Laboratory data

By experiment, one obtains for HgO (yellow form, at 100 kHz, 298 K) a static permittivity of 9.4.

By experiment, one obtains for Zr0.91Sn0.09TiO4 (ceramic, cation-ordered, at 9.3 GHz) a static permittivity of 36.

Measurements on ZnO (hexagonal (6mm)) yield a static permittivity of 8.15.

By experiment, one obtains for KNO3 (at 167 kHz) a static permittivity of 4.37.

By experiment, one obtains for Ba3ZnNb1.5Sb0.5O9 (ceramic, at 5.3 GHz) a static permittivity of 30.9.

Measurements on Ba16Nb12TiO48 (ceramic, at microwave frequency) yield a static permittivity of 42.9.

Measurements on PbMg0.4667Nb0.5333O2.8 (ceramic, perovskite, at 1 kHz, relaxor, nominal composition, 298 K) yield a static permittivity of 8267.

Measurements on BaZnSi3O8 (ceramic, microwave frequency) yield a static permittivity of 6.6.

By experiment, one obtains for BaSnO3 (Pm-3m, cubic perovskite, 298 K) a static permittivity of 17.

By experiment, one obtains for Ba4Sm8.4Nd0.9333Ti18O54 (ceramic, at 3.75 GHz) a static permittivity of 80.

By experiment, one obtains for HfO2 (film, 10 nm ALD film on polymer buffer) a static permittivity of 13.

By experiment, one obtains for Al2O3 (ceramic, at 1 MHz) a static permittivity of 10.2.

Measurements on ZrSiO4 (zircon, average value) yield a static permittivity of 12.7.

By experiment, one obtains for Zr0.8Sn0.2TiO4 (ceramic, microwave frequency, coprecipitated powder, sintered at 1250 C) a static permittivity of 40.9.

By experiment, one obtains for YBa2NbO6 (Fm-3m, at 1 MHz) a static permittivity of 33.

Measurements on MgO (periclase, typical rounded value, at MHz to GHz) yield a static permittivity of 9.

Measurements on NaCl yield a static permittivity of 5.9.

By experiment, one obtains for Pb(Mg0.125Nb0.25Ti0.375Zr0.25)O3 (ceramic, perovskite) a static permittivity of 1500.

Measurements on BaTiO3 (ceramic, perovskite, poled, along poling axis, constant stress) yield a static permittivity of 1700.

By experiment, one obtains for MgAl2O4 (ceramic, spinel, microwave frequency, sintered at 1460 C) a static permittivity of 8.75.

Measurements on Bi4Ge3O12 yield a static permittivity of 16.3.

Measurements on Zr0.2Sn0.2Ti0.6O2 (amorphous, film, on-axis sputtered, about 40 nm thick) yield a static permittivity of 62.

By experiment, one obtains for Sr0.05Ba0.95Y0.5Ta0.5O3 (ceramic, at microwave (GHz) frequency) a static permittivity of 33.

By experiment, one obtains for Nb2O5 (B, 70 Hz to 100 MHz, along a, 298 K) a static permittivity of 50.

Measurements on Al2O3 (R-3c, sapphire, 10^3 to 10^9 Hz, in the basal plane, 298 K) yield a static permittivity of 9.3.

By experiment, one obtains for Ba5Nb4O15 (ceramic, at microwave frequency) a static permittivity of 39.

Measurements on K0.475Na0.475Li0.05Nb0.95Sb0.05O3 (ceramic, perovskite, 298 K) yield a static permittivity of 1288.

By experiment, one obtains for PbMg0.4667Nb0.5333O2.8 (ceramic, perovskite, at 1 kHz, relaxor, nominal composition, 323 K) a static permittivity of 6233.

Measurements on AlN (film, clamped (constant strain), along c) yield a static permittivity of 8.5.

Measurements on TiO2 (film, reactively sputtered oxide) yield a static permittivity of 62.

Measurements on Ca5Nb2Ti0.4Hf0.6O12 (ceramic, microwave frequency (about 4 GHz)) yield a static permittivity of 32.

Measurements on Ba0.5Ca0.5(Sc0.5Nb0.5)O3 (ceramic, at microwave frequency) yield a static permittivity of 46.9.